Laboratory data

In the laboratory, Al (polycrystal, commercial purity (1100), 223 to 293 K) shows a linear thermal expansion coefficient of 22 10⁻⁶/K.
In the laboratory, Nd0.6Si9.3Al2.7O0.9N15.1 (ceramic, α-sialon (α-Si3N4 solid solution), 298 to 1273 K) shows a linear thermal expansion coefficient of 3.8 10⁻⁶/K.
According to lab measurements, W (mean coefficient, 273 to 373 K) has a linear thermal expansion coefficient of 4.5 10⁻⁶/K.
In the laboratory, Pb (273 to 373 K) shows a linear thermal expansion coefficient of 29 10⁻⁶/K.
According to lab measurements, Cu has a linear thermal expansion coefficient of 16 10⁻⁶/K.
According to lab measurements, La2Mg3(NO3)12(H2O)24 (trigonal, along c, 120 K) has a linear thermal expansion coefficient of 50 10⁻⁶/K.
In the laboratory, Gd2O3 (approximate, one value for several rare-earth oxides, 933 to 1803 K) shows a linear thermal expansion coefficient of 9.4 10⁻⁶/K.
In the laboratory, Ti2AlC (polycrystal, 211 MAX phase) shows a linear thermal expansion coefficient of 8.8 10⁻⁶/K.
In the laboratory, Al (99.99% pure, 273 to 873 K) shows a linear thermal expansion coefficient of 29 10⁻⁶/K.
In the laboratory, SiO2 (quartz, in the basal plane, 12 K) shows a linear thermal expansion coefficient of 0.069 10⁻⁶/K.
According to lab measurements, CuAu (ordered, face-centred tetragonal, 400 K) has a linear thermal expansion coefficient of 16 10⁻⁶/K.
According to lab measurements, CsCl (Pm-3m, CsCl structure, 100 K) has a linear thermal expansion coefficient of 36 10⁻⁶/K.
According to lab measurements, Al2O3 (ceramic, KER 710 technical ceramic, density 3.8 g/cm3) has a linear thermal expansion coefficient of 6 10⁻⁶/K.
According to lab measurements, Sm (α, along a, 298 K) has a linear thermal expansion coefficient of 9.6 10⁻⁶/K.
In the laboratory, PrSi (823 to 1173 K) shows a linear thermal expansion coefficient of 12 10⁻⁶/K.
In the laboratory, Ni (99.5% pure, 273 to 373 K) shows a linear thermal expansion coefficient of 13 10⁻⁶/K.
According to lab measurements, NaBrO3 (393 K) has a linear thermal expansion coefficient of 42 10⁻⁶/K.
In the laboratory, Cu (polycrystal, 90 K) shows a linear thermal expansion coefficient of 9.5 10⁻⁶/K.
In the laboratory, LaF3 (hexagonal, along a) shows a linear thermal expansion coefficient of 16 10⁻⁶/K.
According to lab measurements, Al2O3 (corundum, along c, 298 K) has a linear thermal expansion coefficient of 5.6 10⁻⁶/K.
In the laboratory, Ge0.3Se0.7 (amorphous) shows a linear thermal expansion coefficient of 18 10⁻⁶/K.
According to lab measurements, Mn (cubic (complex), 298 K) has a linear thermal expansion coefficient of 22 10⁻⁶/K.
In the laboratory, Fe (99.95% pure) shows a linear thermal expansion coefficient of 12 10⁻⁶/K.
According to lab measurements, Ni (commercially pure Nickel 200, 298 to 373 K) has a linear thermal expansion coefficient of 13 10⁻⁶/K.